SrSn(PO4)2 is characterized by a forbidden gap of 3.76 eV. The forbidden gap of Sm2Ti2S2O5 is 2.0 eV.